Reported measurements

When Rb4Th(MoO4)4 (triclinic) is measured, the density is 4.53 g/cm³. When Al2O3 (δ) is measured, the density is 3.66 g/cm³. Researchers measured S (specific gravity relative to water) and found that its density is 2 g/cm³. When NaHSO4(H2O) (monoclinic, 286.65 K) is measured, the density is 2.103 g/cm³. When ZrO2 (P21/c, monoclinic, after shock compression) is measured, the density is 5.74 g/cm³. Researchers measured Be (hcp, 298 K) and found that its density is 1.84 g/cm³. When LiAlSi4O10 (petalite, specific gravity) is measured, the density is 2.42 g/cm³. Researchers measured CsErSiS4 (X-ray density, orthorhombic) and found that its density is 4.085 g/cm³. When Cu (polycrystal, wrought, commercial-purity C11000) is measured, the density is 8.9 g/cm³. Researchers measured LaB6 (Pm-3m, CaB6 type) and found that its density is 4.7096 g/cm³. When NdScO3 (perovskite, from unit-cell volume) is measured, the density is 6.122 g/cm³. When Al23O27N5 (ceramic, γ-AlON, spinel) is measured, the density is 3.7 g/cm³. Researchers measured NiCl2(H2O)2 (orthorhombic) and found that its density is 2.58 g/cm³. Researchers measured BeAl2O4 (chrysoberyl, specific gravity, natural gem) and found that its density is 3.73 g/cm³. Researchers measured LaGa0.62Sn0.32Sb2 (LaSn0.75Sb2 type, orthorhombic, X-ray density) and found that its density is 6.923 g/cm³. When Co56Ta9B35 (amorphous) is measured, the density is 9.265 g/cm³. Researchers measured Sn (298 K) and found that its density is 7.287 g/cm³. Researchers measured Al7O3(BO3)(SiO4)3 (Pnma, dumortierite, from lattice constants) and found that its density is 3.39 g/cm³. When Na2Pt(CN)4(H2O)3 is measured, the density is 2.65 g/cm³. When Ar (solid) is measured, the density is 1.77 g/cm³. When ZrO2 (baddeleyite) is measured, the density is 5.85 g/cm³. When TlHgSb4S7 (vaughanite, calculated from X-ray cell) is measured, the density is 5.56 g/cm³. Researchers measured CsB3O5 (P212121) and found that its density is 3.357 g/cm³. Researchers measured Cu(NH3)4SO4(H2O) (rhombic) and found that its density is 1.81 g/cm³.